{"formula": "AgGaSe2 (long-wavelength electronic limit n_inf, extrapolated, along c)", "source": "experimental", "refractive index": 2.586}
{"formula": "FeO(OH) (at 589 nm, γ, lepidocrocite, single value)", "source": "experimental", "refractive index": 2.2}
{"formula": "LiNbO3 (at 632.8 nm, along c)", "source": "experimental", "refractive index": 2.207}
{"formula": "Rb2Mn2(SO4)3 (at 450-650 nm)", "source": "experimental", "refractive index": 1.6}